Reported measurements

Q: What Poisson's ratio has been measured for Al2O3 (α, long fibre, about 10 um diameter)?
A: 0.26.

Task: give the experimental result for Zr (P63/mmc, hcp, commercially pure (unalloyed reactor grade and grade 702), 298 K).
Answer: Poisson's ratio 0.35

Q: What Poisson's ratio has been measured for Al2O3 (ceramic, hot pressed, approximate, 298 K)?
A: 0.22.

Task: give the experimental result for Pb (polycrystal, annealed).
Answer: Poisson's ratio 0.43

Task: give the experimental result for Pt (polycrystal, polycrystalline average).
Answer: Poisson's ratio 0.39

Q: What Poisson's ratio has been measured for SiC (ceramic, density 3.1 g/cm3)?
A: 0.178.

Task: give the experimental result for Al2O3 (ceramic, 99.8% alumina, average of commercial grades).
Answer: Poisson's ratio 0.22

Task: give the experimental result for SrO (Fm-3m, rock salt, Hill average from single-crystal constants, 298 K).
Answer: Poisson's ratio 0.235

Q: What Poisson's ratio has been measured for AgCl?
A: 0.41.

Q: What Poisson's ratio has been measured for H2O (ice)?
A: 0.34.

Q: What Poisson's ratio has been measured for Fe (Im-3m, bcc)?
A: 0.31.

Task: give the experimental result for Pt0.678Rh0.322 (20 wt% Rh, 1073 K).
Answer: Poisson's ratio 0.359

Task: give the experimental result for TaC (Fm-3m, rock salt).
Answer: Poisson's ratio 0.172

Task: give the experimental result for Th (along [100]).
Answer: Poisson's ratio 0.394

Q: What Poisson's ratio has been measured for SiC (ceramic, high-density)?
A: 0.16.

Q: What Poisson's ratio has been measured for Y3Al5O12?
A: 0.24.

Task: give the experimental result for Cu0.706Zn0.294 (annealed, 298 K).
Answer: Poisson's ratio 0.34

Q: What Poisson's ratio has been measured for BeO (ceramic, 300 K)?
A: 0.21.

Q: What Poisson's ratio has been measured for Si3N4 (ceramic, ceramic of density 3.1 g/cm3)?
A: 0.22.

Q: What Poisson's ratio has been measured for Pb (fcc, load along [110], transverse strain along [1-10]; from measured elastic constants, along [110], 300 K)?
A: -0.209.

Q: What Poisson's ratio has been measured for Cu (polycrystal, rolled and annealed)?
A: 0.33.

Task: give the experimental result for ZnS (Raytheon standard grade).
Answer: Poisson's ratio 0.29

Q: What Poisson's ratio has been measured for Ho2O3 (ceramic, extrapolated to zero porosity, 298 K)?
A: 0.29.

Task: give the experimental result for MgF2 (polycrystal, hot pressed).
Answer: Poisson's ratio 0.27

Q: What Poisson's ratio has been measured for Na (Im-3m, bcc, 298 K)?
A: 0.34.

Q: What Poisson's ratio has been measured for PbMoO4 (Hill average from single-crystal elastic constants, 298 K)?
A: 0.342.

Task: give the experimental result for Al2O3 (ceramic, ceramic of density 3.70 g/cm3, not fully dense).
Answer: Poisson's ratio 0.21

Task: give the experimental result for Cd (polycrystal, hexagonal, derived from measured elastic moduli).
Answer: Poisson's ratio 0.29

Q: What Poisson's ratio has been measured for TiO2 (purity 99.6%, sample density 4.01 g/cm3, 296 K)?
A: 0.28.

Task: give the experimental result for GdB6 (equals c12/(c11+c12), not polycrystal average, along [100], 200 K).
Answer: Poisson's ratio 0.099

Q: What Poisson's ratio has been measured for Nd?
A: 0.281.

Task: give the experimental result for Nd (P63/mmc, α-La type (dhcp)).
Answer: Poisson's ratio 0.31